Reported measurements

PdCl2 (3d3/2, for Pd) | measured | core-level binding energy 343.6 eV
Cu (2p3/2, spectrometer calibration reference, for Cu) | measured | core-level binding energy 932.7 eV
C3N4 (powder, graphitic, 1s, C-N=C nitrogen, for N) | measured | core-level binding energy 398.49 eV
Si (2p, substrate under ~10 nm organosilane film, for Si) | measured | core-level binding energy 99.3 eV
WC (film, for W) | measured | core-level binding energy 32.1 eV
Ga (L2 (2p1/2), for Ga) | measured | core-level binding energy 1143 eV
Cu2ZnSnS4 (2p3/2, higher-energy of two Cu components, for Cu) | measured | core-level binding energy 932.79 eV
In (3d5/2, for In) | measured | core-level binding energy 443.6 eV